Measured properties

Researchers measured Al3FeSi (γ, monoclinic) and found that its monoclinic angle β is 132 °.

Researchers measured LaB5O9 (β) and found that its monoclinic angle β is 105.17 °.

When Al2(OH)4SO4(H2O)5 (meta-aluminite) is measured, the monoclinic angle β is 106.73 °.

Researchers measured IrP2 (arsenopyrite, 298 K) and found that its monoclinic angle β is 111.6 °.